Experimental results

As measured, Ge (maximum, for In) is found to have a solid solubility of 7e+18 per cm³.